Reported measurements

According to lab measurements, Mg3Si2O5(OH)4 (at 589 nm, serpentine, greatest principal value) has a refractive index of 1.6.
According to lab measurements, HgS (cinnabar, red light, in the basal plane) has a refractive index of 2.9.
According to lab measurements, KGd(SO4)2(H2O) (at 589 nm, greatest principal value) has a refractive index of 1.6.
According to lab measurements, Gd3Sc2Ga3O12 (at 1060 nm) has a refractive index of 1.9.
In the laboratory, Cs2Ni(SO4)2(H2O)6 (at 434 nm, greatest principal value) shows a refractive index of 1.5.
According to lab measurements, ZnO (P63mc, at 401.89 nm, wurtzite, near absorption edge, in the basal plane, 4.2 K) has a refractive index of 2.2.
In the laboratory, MgF2 (infrared material) shows a refractive index of 1.4.
In the laboratory, Y2O3 (at 4000 nm, 295 K) shows a refractive index of 1.9.
According to lab measurements, SiC (P63mc, at 589 nm, 6H, in the basal plane) has a refractive index of 2.6.
According to lab measurements, Ni (yellow light) has a refractive index of 1.8.
In the laboratory, BiVO4 (at 671 nm, least principal value) shows a refractive index of 2.4.
In the laboratory, KTaO3 (at 633 nm, cubic perovskite, 298 K) shows a refractive index of 2.2.
According to lab measurements, NaF (at 185 nm) has a refractive index of 1.4.
According to lab measurements, MgSiO3 (at 589 nm, enstatite, middle principal value) has a refractive index of 1.7.
In the laboratory, LiF (at 589 nm, cubic, 298 K) shows a refractive index of 1.4.
According to lab measurements, Mg9(SiO4)4(OH)2 (P21/c, at 589 nm, clinohumite, middle principal value) has a refractive index of 1.6.
According to lab measurements, BaMnF4 (Cmc21, at 589.3 nm, greatest principal value) has a refractive index of 1.5.
According to lab measurements, Ba(UO2)2(PO4)2(H2O)6 (P4/nmm, at 589 nm, meta-uranocircite II, tetragonal, in the basal plane) has a refractive index of 1.6.
In the laboratory, ZrO2 (film, typical average for coatings) shows a refractive index of 2.
In the laboratory, Na0.43K0.65Mg2.23Ca0.65Sr0.09Ba0.07Fe0.09Al6.80Si29.05O72(H2O)18.99 (at 589 nm, ferrierite, natural sample, analysed composition, middle principal value) shows a refractive index of 1.5.
According to lab measurements, NaSiPrO4 (at 589 nm, along c) has a refractive index of 1.9.
In the laboratory, CsI (infrared window material) shows a refractive index of 1.7.
In the laboratory, K2Zn(CN)4 (blue light) shows a refractive index of 1.4.
According to lab measurements, Eu2O3 (at 589 nm, C-type) has a refractive index of 2.